Reported measurements

| compound | elastic constant C44 [GPa], lab-measured |
|---|---|
| Au (298 K) | 43.6 |
| Pt (Fm-3m, fcc) | 77 |
| NbO2 (low-temperature phase (distorted rutile), low temperature) | 94 |
| NaI | 7.2 |
| La (Fm-3m, fcc) | 18 |
| RbCl (259 K) | 4.71 |
| PbTe (100 K) | 14.65 |
| Co (α, hcp, lowest temperature with data) | 82.4 |
| GaPO4 (low-temperature form, point group 32, 298 K) | 37.66 |
| Nd | 15 |
| Cu (fcc) | 75.7 |
| GaSe (P-6m2, ε) | 12.5 |